Reported measurements

## Al2O3 (R-3c, corundum, average value)
Experimental results
melting point: 2050 °C